Measured properties

| formula | saturation magnetostriction [10⁻⁶], experimental |
|---|---|
| Fe0.552Ni0.448 (polycrystal, 87 K) | 30.7 |